Laboratory data

compound & method & thermal conductivity [W/(m K)] \\
\hline
B4C (ceramic, hot-pressed, 2-5% porosity, 1273 K) & experiment & 21 \\
NH4Br (polycrystal, solid, pressed at 8,000 atm, 273 K) & experiment & 2.5 \\
B (near room temperature) & experiment & 27 \\
GaP (3.6e+17 carriers per cm³, S-doped n-type, as-grown, undeformed, along [-110], 4.356 K) & experiment & 273 \\
Al2O3 (R-3c, sapphire, 300 K) & experiment & 42 \\
Ni (polycrystal, fcc, 99.97% min purity commercial nickel, 366 K) & experiment & 79 \\
C (Fd-3m, film, diamond, CVD polycrystalline, normal to film) & experiment & 2200 \\
Al2O3 (ceramic, sintered, 200 K) & experiment & 50 \\
Cu0.787Ni0.213 (composition converted from weight %, 373.15 K) & experiment & 40.7 \\
C (P63/mmc, graphite, along c, 300 K) & experiment & 5.7 \\
Ca0.75Sr0.25Mn0.8Mo0.2O3 (polycrystal, 300 K) & experiment & 1.6 \\
AgInTe2 (I-42d, polycrystal, chalcopyrite, total thermal conductivity) & experiment & 0.8 \\
Sn (tetragonal, 293 K) & experiment & 66.9 \\
KI (sample pressed at 8000 atm, 83 K) & experiment & 12.1 \\
Pr0.9Sr0.1FeO3 (perovskite, 850 K) & experiment & 0.8 \\
Bi2Te3 (lattice part, n-type and p-type) & experiment & 1.6 \\
Nb (polycrystal, annealed, 873 K) & experiment & 62 \\
Cr (800 K) & experiment & 71 \\
CaF2 (cubic, 309 K) & experiment & 9.71 \\
YBa2Cu3O7 (approximate, superconducting mixed state, 10 T field along c, in the basal plane, 80 K) & experiment & 10 \\
Al2O3 (ceramic, 99.5% alumina, 298 K) & experiment & 34.7 \\
Mg2SiO4 (ceramic, forsterite, 4.4% porosity, 800 K) & experiment & 3.8 \\
Pb (573 K) & experiment & 29.77 \\
BN (h-BN, 7 nm thick, cross-plane, along c, 298 K) & experiment & 0.2 \\